Eg(BaHgGeSe4) = 2.49 eV. Consider K2FeGe3Se8, which has a forbidden gap of around 1.95 eV.